[lab-measured] AlPO4 (cubic, 478 K): unit cell = a = 7.2 Å
[lab-measured] Tm3Fe5O12 (Ia-3d, garnet, 298 K): unit cell = a = 12.32 Å
[lab-measured] UAl4 (UAl4 type): unit cell = a = 4.41 Å, b = 6.27 Å, c = 13.71 Å
[lab-measured] Sr4Al14O25 (300 K): unit cell = a = 24.75 Å, b = 8.47 Å, c = 4.88 Å
[lab-measured] KHo(PO3)4 (monoclinic): unit cell = a = 7.8 Å, b = 12.31 Å, c = 10.55 Å
[lab-measured] Bi0.8Nd0.2FeO3 (polycrystal, orthorhombic orthoferrite, 298 K): unit cell = a = 5.43 Å, b = 5.59 Å, c = 7.9 Å
[lab-measured] Cs2Sb8S13: unit cell = a = 15.43 Å, b = 11.48 Å, c = 8.29 Å
[lab-measured] MnFe0.5Cr1.5O4 (spinel): unit cell = a = 8.46 Å
[lab-measured] Ce(HPO4)2(H2O)1.85 (powder, triclinic cell): unit cell = a = 18.36 Å, b = 7.57 Å, c = 9.69 Å
[lab-measured] VSe2 (P-3m1, CdI2 type): unit cell = a = 3.36 Å
[lab-measured] CsPaF6: unit cell = a = 8.06 Å, b = 12.56 Å, c = 6.14 Å
[lab-measured] CsIO3 (perovskite, pseudocubic one-formula cell): unit cell = a = 4.66 Å
[lab-measured] MoN (simple hexagonal): unit cell = a = 2.86 Å, c = 2.8 Å
[lab-measured] Nb5Sb4 (I4/m, Ti5Te4 type): unit cell = a = 10.31 Å, c = 3.56 Å
[lab-measured] CaCO3 (aragonite): unit cell = a = 4.95 Å, b = 7.95 Å, c = 5.73 Å
[lab-measured] Au2Al (oP30, low-temperature modification): unit cell = a = 8.8 Å, b = 16.77 Å, c = 3.22 Å